[experimental] Ca3(PO4)2 (trigonal): unit cell = a = 10.42 Å, c = 37.38 Å